Laboratory data

formula, source, density [g/cm³]
"PbI2 (P-3m1, C6)", measured, 6.2
"NaO2 (cubic, 298 K)", measured, 2.2
"PbO2 (P42/mnm, plattnerite, calculated from unit cell)", measured, 9.6
"As2O5 (powder, amorphous powder)", measured, 4.3
"Al2O3 (R-3c, polycrystal, α, commercial sol-gel fibre, 80 nm grains)", measured, 3.9
"(Al2O3)1.74(GeO2) (ceramic, germanium mullite)", measured, 3.7
"Cu5As2 (koutekite, from X-ray cell)", measured, 8.4
"CaCO3 (Pnma, aragonite, specific gravity)", measured, 2.9
Cs2SnAs2S9 (orthorhombic), measured, 3.5
Na4Sn2Ge4O12(OH)4 (P-1), measured, 4.2
BeO (whisker), measured, 3
PbS2O6(H2O)4 (rhombohedral), measured, 3.2